Measured properties

When Mg2SiO4 (Pnma, polycrystal, α (olivine), 298 K) is measured, the shear modulus is 80 GPa.
When Pd is measured, the shear modulus is 44 GPa.
When Ni (polycrystal) is measured, the shear modulus is 83 GPa.
When (Mg0.91Fe0.09)2SiO4 (Fd-3m, ringwoodite (γ), aggregate average) is measured, the shear modulus is 120 GPa.